| composition | standard entropy [J/(mol K)], lab-measured |
|---|---|
| Sn (I41/amd, white, 298 K) | 51.5 |
| VCl3 (R-3, 298 K) | 130.9 |
| SbBr3 (298 K) | 210.1 |
| RbBr (cubic, 298 K) | 108 |
| AgI (iodargyrite, 298 K) | 115.5 |
| MnCl2 (298 K) | 117 |
| NaAlSi2O6(H2O) (analcite, 298 K) | 234.3 |
| PdTe2 (hexagonal, 298 K) | 126.6 |
| Te (Se type, 298 K) | 49.9 |
| Pd (Fm-3m, fcc (A1), 298 K) | 37.8 |
| Al2O3(H2O)3 (gibbsite/bayerite, 298.15 K) | 136.9 |
| CuSO4 (298 K) | 113 |
| NaCN (298 K) | 118 |
| CoSi2 (298 K) | 64 |
| KAg(CN)2 (hexagonal, 298 K) | 142 |
| VF4 (298.15 K) | 121.3 |
| TiOCl (FeOCl type, 298 K) | 73.2 |
| TiO (298 K) | 34.77 |
| NbB2 (298 K) | 37.7 |
| V2O3 (karelianite, 298 K) | 98.1 |
| Cu (298 K) | 33.35 |
| MgSO3 (298.15 K) | 87.9 |
| DyCl3 (C2/m, monoclinic, AlCl3 type, 298 K) | 175.4 |
| Th (298.15 K) | 53.39 |